- ZnO (hexagonal, 298 to 773 K): linear thermal expansion coefficient (measured) 5.9 10⁻⁶/K
- Cu (373 K): linear thermal expansion coefficient (measured) 16.9 10⁻⁶/K
- TiB2 (hexagonal, along a): linear thermal expansion coefficient (measured) 6.6 10⁻⁶/K
- SiC (P63mc, 6H): linear thermal expansion coefficient (measured) 4.9 10⁻⁶/K
- Co (hexagonal, 293 K): linear thermal expansion coefficient (measured) 12.3 10⁻⁶/K
- MgAl2O4 (Fd-3m, spinel, 273 to 1473 K): linear thermal expansion coefficient (measured) 9.3 10⁻⁶/K
- SiC (ceramic, pressureless sintered with aids, density 3.1 g/cm3, 298 to 1073 K): linear thermal expansion coefficient (measured) 4.2 10⁻⁶/K
- Pd (fcc): linear thermal expansion coefficient (measured) 10.6 10⁻⁶/K
- LaCrO3 (perovskite, mean, room temperature to 900 C, 298 to 1173 K): linear thermal expansion coefficient (measured) 8.5 10⁻⁶/K
- MgF2 (sellaite, along a, 298 K): linear thermal expansion coefficient (measured) 9.35 10⁻⁶/K
- Cu (300 K): linear thermal expansion coefficient (measured) 16.71 10⁻⁶/K
- MoB2 (573 to 1173 K): linear thermal expansion coefficient (measured) 7.7 10⁻⁶/K
- WC (along c, 295 to 673 K): linear thermal expansion coefficient (measured) 7.3 10⁻⁶/K
- CdSiP2 (I-42d, along c, 300 to 570 K): linear thermal expansion coefficient (measured) 0 10⁻⁶/K
- Se (P3121, α (trigonal, metallic), average coefficient above room temperature, along c): linear thermal expansion coefficient (measured) -17 10⁻⁶/K
- SiC (ceramic, 255 to 1673 K): linear thermal expansion coefficient (measured) 4.32 10⁻⁶/K
- Fe (298 to 623 K): linear thermal expansion coefficient (measured) 13.8 10⁻⁶/K
- Pd (200 K): linear thermal expansion coefficient (measured) 10.8 10⁻⁶/K
- La0.7Ca0.3CrO3: linear thermal expansion coefficient (measured) 10 10⁻⁶/K
- AlAs (F-43m, zincblende): linear thermal expansion coefficient (measured) 4.9 10⁻⁶/K
- SiC (6H): linear thermal expansion coefficient (measured) 4.2 10⁻⁶/K
- SiO2 (α-quartz, not direction-resolved, 300 K): linear thermal expansion coefficient (measured) 10.49 10⁻⁶/K
- Ta4AlC3 (ceramic, β): linear thermal expansion coefficient (measured) 8.2 10⁻⁶/K
- BaZr0.8075Ce0.0425Y0.15O3 (perovskite, oxygen-deficient (O3-delta), same dry and wet): linear thermal expansion coefficient (measured) 8 10⁻⁶/K